Experimental results

Measurements on BaTiO3 (ceramic, approximate value) yield a ferroelectric Curie temperature of 120 °C.